formula	shear modulus (experimental) [GPa]
Fe (polycrystal, polycrystalline average, 298 K)	82
MoSi2 (I4/mmm, tetragonal, about 96% dense, 6.041 g/cc)	166.5